- Sn (grey, 273 K): resistivity (experimental) 330 μΩ cm
- Fe (thermocouple-grade iron): resistivity (experimental) 10 μΩ cm